Experimental results

compound	refractive index (experimental)
SiO2 (amorphous, at 486 nm, fused silica)	1.463
Mg2SiO4 (Imma, at 589 nm, beta (modified spinel), least principal value)	1.689
ZnS (P63mc, at 589 nm, wurtzite, lower of two principal indices)	2.356
KNbO3 (at 1064 nm, greatest principal value)	2.258
BaTiO3 (tetragonal, along c)	2.33
NaCl (Fm-3m, at 8950 nm, rock salt)	1.503
BN (at 540-3540 GHz, along c)	2.05
MnTiO3 (R-3, at 671 nm, pyrophanite, natural mineral, in the basal plane)	2.441
Ba2NaNb5O15 (at 1060 nm, least principal value)	2.175
Be3Al2Si6O18 (P6/mcc, at 589 nm, beryl, colourless, in the basal plane)	1.5684
Na8Al6Si6O24Cl2 (at 535 nm, sodalite, natural mineral, Bolivia)	1.4868
NaCaAlSi2O7 (at 589 nm, melilite, along c)	1.575
Pb3O4	2.5
KSiLaO4 (at 589 nm, along c)	1.84
LiGaO2 (at 580 nm, greatest principal value)	1.7653
CsI (unactivated, 298 K)	1.8